Laboratory data

formula & method & ordered moment [μB] \\
\hline
Pr2Co7B3 (P6/mmm, 6i1 site, for Co, 2 K) & experiment & 0.6 \\
DyBa2Cu3O7 (for Dy, along c) & experiment & 6.8 \\
NdMn2Ge1.6Si0.4 (powder, total moment, canted ferromagnetic state, for Mn, 300 K) & experiment & 1.5 \\
CeB6 (Pm-3m, CaB6 type, for Ce, 1.3 K) & experiment & 0.7 \\